Task: give the experimental result for MnAu (CsCl type, tetragonally distorted at room temperature).
Answer: magnetic order antiferromagnetic

Task: give the experimental result for LiTbF4 (dipolar-coupled Ising system).
Answer: magnetic order ferromagnetic

Task: give the experimental result for Eu4Sr4Ga16Ge30 (type-I clathrate).
Answer: magnetic order ferromagnetic

Q: What magnetic order has been measured for SmRh2Si2?
A: antiferromagnetic.